Values from experiment

formula, source, melting point [°C]
"Xe (solid, triple point)", experimental, -111.9
V, experimental, 1910
Bi2Te3, experimental, 573
CaSi2, experimental, 1040
Bi2S3, experimental, 767
"Mg4Al10Si2O23 (sapphirine, incongruent)", experimental, 1475
ZrSi2, experimental, 1650
CdLa4S7 (incongruent), experimental, 1627